Reported measurements

K2ZnSn2Se6 (tetragonal, X-ray density) | lab-measured | density 4.366 g/cm³
C (Fd-3m, diamond, printed as specific gravity) | lab-measured | density 3.5 g/cm³
LiFePO4 (Pnma, triphylite) | lab-measured | density 3.45 g/cm³
Cu (polycrystal, 99.95% pure, annealed, 298 K) | lab-measured | density 8.94 g/cm³
Ni (298 K) | lab-measured | density 8.876 g/cm³
SiO2 (α-cristobalite (high-temperature, cubic), at the transition temperature) | lab-measured | density 2.229 g/cm³
NH4V(SO4)2(H2O)12 (cubic phase I, 298 K) | lab-measured | density 1.68 g/cm³
U0.8Pu0.2O2 (298 K) | lab-measured | density 11.07 g/cm³
ReO3 | lab-measured | density 7.4 g/cm³
Hf (at STP) | lab-measured | density 13.31 g/cm³
TmN | lab-measured | density 10.84 g/cm³
Cs (bcc, 273 K) | lab-measured | density 1.9039 g/cm³
Ca (293 K) | lab-measured | density 1.52 g/cm³
Al (Fm-3m, fcc, 99.97% purity, 293 K) | lab-measured | density 2.6996 g/cm³
Mg6Cr2(CO3)(OH)16(H2O)4 (stichtite, natural mineral, Quebec) | lab-measured | density 2.16 g/cm³
Na2HPO4(H2O)12 (Cc, monoclinic) | lab-measured | density 1.52 g/cm³